Values from experiment

Experiments find that KN3 has a unit cell of a = 6.09 Å, c = 7.06 Å.
Experiment gives Ca9.64(PO4)5.73(BO3)0.27(BO2)0.73O0.27 (P-3, apatite) a unit cell of a = 9.46 Å, c = 6.91 Å.
Experiments find that MgSeO4(H2O)6 has a unit cell of a = 10.21 Å, b = 7.35 Å, c = 24.8 Å.
Experiments find that Ba5OH(PO4)3 (P63/m, H5_7 type) has a unit cell of a = 10.22 Å, c = 7.68 Å.
Experiment gives Np (Im-3m, γ, bcc, 873 K) a unit cell of a = 3.52 Å.
Experiment gives Rb6P6O18 (Pa-3) a unit cell of a = 16.23 Å.
Experiments find that Ge15Sb2Te18 (hexagonal) has a unit cell of a = 4.22 Å, c = 10.57 Å.
Experiments find that Y0.5Nd0.5SrBaCu3O6.94 (polycrystal, orthorhombic perovskite, argon-heated then oxygen-annealed) has a unit cell of a = 3.81 Å, b = 3.86 Å, c = 11.57 Å.